Reported measurements

composition & method & unit cell \\
\hline
K2Cr2O7 (monoclinic) & experiment & a = 7.47 Å, b = 7.35 Å, c = 12.97 Å \\
Pr0.4Y0.6Co5 (degassed, hydrogen removed) & experiment & a = 4.966 Å, c = 3.96 Å \\
CoS2 (Pa-3) & experiment & a = 5.535 Å \\
TeCl3SbF6 & experiment & a = 17.031 Å, b = 8.46 Å, c = 6.398 Å \\
CaMgSiO4 (olivine, 298 K) & experiment & a = 4.827 Å, b = 11.084 Å, c = 6.376 Å \\
Na3Cd3B(PO4)4 (orthorhombic) & experiment & a = 13.685 Å, b = 5.335 Å, c = 18.217 Å \\
Mg3BPO7 (α (orthorhombic)) & experiment & c = 12.558 Å \\
Nb4C3 (R-3m, laitakarite type) & experiment & a = 3.14 Å, c = 30.1 Å \\
SnS (synthetic) & experiment & a = 3.98 Å, b = 4.33 Å, c = 11.18 Å \\
Li (P63/mmc, hcp A3, formed on cooling to 78 K, 78 K) & experiment & a = 3.111 Å \\
Ta2O5 (ceramic, H-Ta2O5, monoclinic, laser sintered) & experiment & a = 3.784 Å, b = 3.802 Å, c = 35.82 Å \\
TbNi2Ge2 (I4/mmm, CeAl2Ga2 type) & experiment & a = 4.044 Å, c = 9.782 Å \\
Fe7Se8 (high-temperature hexagonal, hP45) & experiment & a = 7.23 Å, c = 17.65 Å \\
Ce2Te5 (Nd2Te5 type) & experiment & c = 4.444 Å \\
Cu3.21Bi4.79S9 (pavonite homologue N=4) & experiment & a = 13.21 Å, b = 3.99 Å, c = 14.81 Å \\
Ir (film, epitaxial on MgO (100)) & experiment & a = 3.839 Å \\
FePS3 (FePS3 type) & experiment & c = 6.72 Å \\
LuFe2O4 (R-3m, (1,1)-type) & experiment & a = 3.437 Å \\
VSbO4 (P42/mnm, rutile type) & experiment & a = 4.58 Å, c = 3.06 Å \\
Na2CO3 (β, 713 K) & experiment & a = 9 Å, b = 5.24 Å, c = 6.31 Å \\
PbS (cubic) & experiment & a = 5.91 Å \\
Se2I4(Sb2F11)2 & experiment & a = 17.915 Å, b = 9.276 Å, c = 8.001 Å \\
Fe2Ti (hP12) & experiment & a = 4.76 Å \\
Pb(Yb0.5Nb0.5)O3 & experiment & a = 4.15 Å \\